Experimental results

Mg2.15Al4Si5O18 (ceramic, microwave frequency, Mg-rich nonstoichiometric, sintered at 1430 C) | measured | static permittivity 4.8
(NH4)3H(SO4)2 (along c, 298 K) | measured | static permittivity 16